Reported measurements

Experiments find that Sn (low temperature, calorimetric) has a Debye temperature of 195 K.
Experiment gives Tc (P63/mmc, hcp, approximate value) a Debye temperature of 435 K.